Measured properties

Measurements on Al(OH)3 (trigonal, 298.15 K) yield a formation enthalpy of -1290 kJ/mol.
By experiment, one obtains for CuCl2 (298 K) a formation enthalpy of -222.1 kJ/mol.
Measurements on AgGaSe2 (298 K) yield a formation enthalpy of -239.4 kJ/mol.
By experiment, one obtains for NbSi2 a formation enthalpy of -125.6 kJ/mol.
Measurements on Na2B4O7(H2O)10 (298 K) yield a formation enthalpy of -6264.3 kJ/mol.
Measurements on Ni3P (I-4, Fe3P type, from red phosphorus) yield a formation enthalpy of -202.5 kJ/mol.
By experiment, one obtains for SrF2 (cubic, 298 K) a formation enthalpy of -1217.1 kJ/mol.
Measurements on KAlSi3O8 (C2/m, sanidine, 298.15 K) yield a formation enthalpy of -3959.6 kJ/mol.
Measurements on AgBr (298 K) yield a formation enthalpy of -100.42 kJ/mol.
By experiment, one obtains for AgP2 a formation enthalpy of -44.3 kJ/mol.
By experiment, one obtains for EuTe (Fm-3m, rock-salt, 298 K) a formation enthalpy of -389.9 kJ/mol.
Measurements on PuC0.84 (298 K) yield a formation enthalpy of -45.2 kJ/mol.
By experiment, one obtains for LiBr (298 K) a formation enthalpy of -350.52 kJ/mol.
By experiment, one obtains for UO3(H2O) (Pbca, β, 298.15 K) a formation enthalpy of -1533.9 kJ/mol.
Measurements on Ca(ClO4)2 yield a formation enthalpy of -725 kJ/mol.
By experiment, one obtains for Ag2Hg3GeSe6 (derived from EMF at 152-182 C, 298 K) a formation enthalpy of -247.8 kJ/mol.
By experiment, one obtains for InSe (powder, uncertainty 13 kJ/mol, auxiliary data not documented, 298.15 K) a formation enthalpy of -118 kJ/mol.
By experiment, one obtains for PuI3 (298 K) a formation enthalpy of -579.2 kJ/mol.
Measurements on NaF (298 K) yield a formation enthalpy of -575.8 kJ/mol.
Measurements on FeSi (P213, 298.15 K) yield a formation enthalpy of -78.8 kJ/mol.
Measurements on NiCO3 (298 K) yield a formation enthalpy of -664 kJ/mol.
By experiment, one obtains for Ca3(PO4)2 (beta, 298.15 K) a formation enthalpy of -4120.8 kJ/mol.
By experiment, one obtains for CaUO4 (rhombohedral, 298.15 K) a formation enthalpy of -2002.3 kJ/mol.
By experiment, one obtains for NaClO4 a formation enthalpy of -378 kJ/mol.